Experimental results

formula, source, Néel temperature [K]
V3O5, measured, 76
"HoMn0.5Fe0.5O3 (orthorhombic, Mn/Fe sublattice ordering, canted (weak ferromagnetism))", measured, 347
Cu(NH3)4SO4(H2O) (3D interchain ordering of antiferromagnetic chains), measured, 0.37
FeOOH (α (goethite)), measured, 403
"SmOs4P12 (Im-3, filled skutterudite)", measured, 4.6
"Sr0.9Ce0.1MnO3 (I4/mcm, polycrystal, tetragonal perovskite, approximate, C-type order)", measured, 290
SmPd3S4 (NaPt3O4 type), measured, 2.5
Tb4La (R-3m), measured, 124
NiO (NaCl type), measured, 530
Mn2O3 (α), measured, 80
"Pr0.65Ca0.35MnO3 (zero-field-cooled magnetization peak, pseudo-CE antiferromagnetic order)", measured, 149
Fe3Mn2, measured, 449
"Nd (α, cubic sites)", measured, 7.5
La2CuO4 (undoped), measured, 340
PrBa2Cu3O7 (Pr sublattice ordering), measured, 17
EuTe4, measured, 7.1
FeO(OH) (β (akaganeite)), measured, 295
HoMnO3 (Mn sublattice ordering), measured, 75
Ho (paramagnetic to helical), measured, 130
"ThMn2Si2 (I4/mmm, ThCr2Si2 type)", measured, 483
"Fe2O3 (R-3c, hematite, approximate; weak ferromagnetism below it)", measured, 950
Ni(OH)2, measured, 26
"Ca2AlMnO5 (Ima2, brownmillerite)", measured, 152
Tb3Ga5O12 (garnet), measured, 0.25
"PrBa2Cu3O7 (Pr sublattice ordering, approximate oxygen content)", measured, 17
"CeCu2Si2 (I4/mmm, ThCr2Si2 type, A-phase, spin-density wave, Cu deficient)", measured, 0.8
Er3Ga5O12, measured, 0.79
CeIn3 (approximate), measured, 10
PrBa2Cu3O7 (oxygen content 7-delta), measured, 16
Nd (upper transition; structure changes again below 7.5 K), measured, 19
Eu2CuO4 (T'), measured, 265
NaFeF3 (G-type), measured, 90